formula	unit cell (measured)
Co2NbGa (Fm-3m, Cu2MnAl type)	a = 5.95 Å
K0.54Sn3.54Bi11.46Se21 (monoclinic)	a = 31.91 Å, b = 4.15 Å, c = 17.31 Å
YCu0.25Al3.75 (I4/mmm, BaAl4 type)	a = 4.25 Å, c = 9.89 Å
CaZrTi2O7 (zirconolite)	a = 12.43 Å
Sc15C19 (Sc15C19 type)	a = 7.5 Å, c = 15 Å
TiO (Fm-3m, B1)	a = 4.18 Å
NaCrS2 (rhombohedral)	a = 3.55 Å, c = 19.44 Å
As2O3 (claudetite II)	c = 9.12 Å